Laboratory data

CaMgB6O11(H2O)6 (hydroboracite) by measurement -> density 2.2 g/cm³
TlOH (monoclinic) by measurement -> density 7.45 g/cm³
TbB4 (tetragonal, theoretical density from lattice) by measurement -> density 6.58 g/cm³
B (amorphous) by measurement -> density 2.4 g/cm³
LaB4 (P4/mbm, UB4 type) by measurement -> density 5.44 g/cm³
Na2ZrSi3O9(H2O)2 (gaidonnayite) by measurement -> density 2.67 g/cm³
VO2 by measurement -> density 4.654 g/cm³
KHo(SO4)2(H2O)2 by measurement -> density 3.075 g/cm³